{"formula": "MgAl2O4", "source": "measured", "thermal conductivity [W/(m K)]": 13.8}
{"formula": "Ge0.95Sn0.05 (film, thin layer with stacking faults from microscopic tilt, thickness direction, 298 K)", "source": "measured", "thermal conductivity [W/(m K)]": 2.5}
{"formula": "SiO2 (quartz, in the basal plane, 273 K)", "source": "measured", "thermal conductivity [W/(m K)]": 7.211}
{"formula": "CdS (greenockite, along c)", "source": "measured", "thermal conductivity [W/(m K)]": 16}
{"formula": "ZrSiO4 (zircon, natural mineral, along a, 311 K)", "source": "measured", "thermal conductivity [W/(m K)]": 4.24}
{"formula": "YB6 (Pm-3m, CaB6 type)", "source": "measured", "thermal conductivity [W/(m K)]": 25.1}
{"formula": "Sb (373 K)", "source": "measured", "thermal conductivity [W/(m K)]": 21}
{"formula": "BeO (ceramic, refractory ceramic, 873 K)", "source": "measured", "thermal conductivity [W/(m K)]": 41.84}
{"formula": "CaSO4 (anhydrite)", "source": "measured", "thermal conductivity [W/(m K)]": 6.4}
{"formula": "Ge (n-type, 293 K)", "source": "measured", "thermal conductivity [W/(m K)]": 58.58}
{"formula": "CaO (ceramic, 5-10% porosity, 1273 K)", "source": "measured", "thermal conductivity [W/(m K)]": 7.1}
{"formula": "Zn (173 K)", "source": "measured", "thermal conductivity [W/(m K)]": 127.6}